LiNbO3 (nominally pure, undoped end of Cu-doped series) by measurement -> ferroelectric Curie temperature 1145 °C
Ba0.8Sr0.2TiO3 by measurement -> ferroelectric Curie temperature 57 °C
Pb0.95Ba0.05Zr0.95Ti0.05O3 (ceramic, approximate, from permittivity maximum) by measurement -> ferroelectric Curie temperature 225 °C
NaNO2 (III, transition to modulated phase II) by measurement -> ferroelectric Curie temperature 163.9 °C
LiTaO3 by measurement -> ferroelectric Curie temperature 615 °C
(NH4)HSO4 (upper Curie point) by measurement -> ferroelectric Curie temperature -3 °C
LiNbO3 by measurement -> ferroelectric Curie temperature 1200 °C
Sr0.92Gd0.053Bi4Ti4O15 (ceramic, with 0.2 wt% Cr2O3 added) by measurement -> ferroelectric Curie temperature 555 °C
Bi3.7Nd0.3Ti3O12 (ceramic, sintered at 1050 C) by measurement -> ferroelectric Curie temperature 650 °C
KNbO3 (orthorhombic perovskite) by measurement -> ferroelectric Curie temperature 435 °C
Na0.5Bi4.5Ti4O15 (ceramic, bismuth layer structure, m = 4, grain-oriented by hot forging, 0.1 wt% MnCO3 added) by measurement -> ferroelectric Curie temperature 660 °C
Ba4SrSmTi3V7O30 (ceramic, dielectric, at 100 kHz) by measurement -> ferroelectric Curie temperature 432 °C
SrBi2Ta2O9 by measurement -> ferroelectric Curie temperature 295 °C
Ca0.28Ba0.72Nb2O6 (tetragonal tungsten bronze, relaxor ferroelectric, approximate value) by measurement -> ferroelectric Curie temperature 264 °C
Sr2Bi4Ti5O18 (Aea2, ceramic, five-layer Aurivillius, orthorhombic (pseudo-tetragonal)) by measurement -> ferroelectric Curie temperature 285 °C
BaZr0.05Ti0.95O3 (cubic-tetragonal transition, at 1 kHz) by measurement -> ferroelectric Curie temperature 110 °C
Ba0.9Sr0.1TiO3 (ceramic, tetragonal) by measurement -> ferroelectric Curie temperature 79 °C
Bi3.5Nd0.5Ti3O12 (ceramic, sintered at 1050 C) by measurement -> ferroelectric Curie temperature 645 °C
Pb3ZnNb2O9 (perovskite, relaxor, diffuse transition, Tm of permittivity maximum, approximate) by measurement -> ferroelectric Curie temperature 140 °C
Pb5Ge3O11 by measurement -> ferroelectric Curie temperature 180 °C
CaB3O4(OH)3(H2O) (colemanite) by measurement -> ferroelectric Curie temperature -7 °C
Pb0.9Sr0.1(Zn0.0667Nb0.1333Zr0.4Ti0.4)O3 (ceramic, perovskite) by measurement -> ferroelectric Curie temperature 226 °C
Pb0.6Ba0.4Nb2O6 (ceramic, tungsten bronze) by measurement -> ferroelectric Curie temperature 260 °C
NaNO2 by measurement -> ferroelectric Curie temperature 163.3 °C
Sr0.25Ba0.75Nb2O6 (tetragonal tungsten bronze, approximate, broad relaxor transition) by measurement -> ferroelectric Curie temperature 220 °C
Pb0.905La0.095Zr0.65Ti0.35O3 (ceramic) by measurement -> ferroelectric Curie temperature 75 °C
Ba0.975La0.025TiO3 (ceramic, approximate, at 100 kHz, solid state reaction, nominal La content, Ti vacancies not in formula) by measurement -> ferroelectric Curie temperature 75 °C
PbZr0.52Ti0.48O3 (perovskite, cubic to tetragonal transition) by measurement -> ferroelectric Curie temperature 387 °C
Sr0.5Ba0.5Nb2O6 by measurement -> ferroelectric Curie temperature 120 °C
Bi3.97Ce0.03Ti2.98(WNb)0.01O12 (ceramic) by measurement -> ferroelectric Curie temperature 657 °C
GeTe (approximate, second-order transition) by measurement -> ferroelectric Curie temperature 352 °C
Bi0.47Na0.47Ba0.06TiO3 (ceramic, perovskite, listed Curie point; depolarises to antiferroelectric near 140 C) by measurement -> ferroelectric Curie temperature 288 °C